KCs2MnF6 (I4/mmm, powder) by measurement -> density 4.25 g/cm³